TiAl3 (I4/mmm, D0_22) | measured | density 3.4 g/cm³
K2LaCl5 (Ce-doped) | measured | density 2.9 g/cm³
S (α-S8) | measured | density 2.1 g/cm³
Cs0.7Na0.3AlSi2O6(H2O)0.3 (pollucite, approximate composition) | measured | density 2.9 g/cm³
SF6 (77.95 K) | measured | density 2.9 g/cm³
Al3Y (hexagonal, high-temperature) | measured | density 3.6 g/cm³
Cr (polycrystal, wire or filament) | measured | density 7.2 g/cm³
Sm3Fe26.7V2.3 (C2/m, powder) | measured | density 7.8 g/cm³
Mg3Al2Si3O12 (pyrope, specific gravity, natural mineral, 298 K) | measured | density 3.6 g/cm³
Al2SO4(OH)4(H2O)7 (aluminite, specific gravity of mineral) | measured | density 1.7 g/cm³
NdBa2HfO5.5 (Fm-3m) | measured | density 7.8 g/cm³
TlNO3 (Pnma, orthorhombic) | measured | density 5.6 g/cm³
TiO2 (P42/mnm, rutile, natural mineral) | measured | density 4.2 g/cm³
Fe2O3 (α) | measured | density 5.3 g/cm³
Fe3S4 (Fd-3m, greigite, calculated from X-ray cell) | measured | density 4.1 g/cm³
Cu2CoGeSe4 (orthorhombic, calculated from X-ray cell) | measured | density 5.6 g/cm³